Cd4SiSe6 (β, incongruent) was studied experimentally, and its melting point equals 1143 °C.
Cs3Cr2Cl9 was studied experimentally, and its melting point equals 894 °C.
KF(H2O)2 was studied experimentally, and its melting point equals 42 °C.
MoC was studied experimentally, and its melting point equals 2692 °C.